Experiment gives NaBr (298 K) a standard entropy of 87 J/(mol K).